Laboratory data

By experiment, one obtains for PbS (318.5 K) a linear thermal expansion coefficient of 18.73 10⁻⁶/K.
Measurements on Cs2CuBr4 (powder, along b, 275 K) yield a linear thermal expansion coefficient of 45.1 10⁻⁶/K.
Measurements on Cu3Sn (298 to 373 K) yield a linear thermal expansion coefficient of 18.4 10⁻⁶/K.
Measurements on La0.8Sr0.2Co0.2Fe0.8O3 (perovskite, oxygen-deficient (3-delta), includes chemical expansion, 303 to 1273 K) yield a linear thermal expansion coefficient of 13.8 10⁻⁶/K.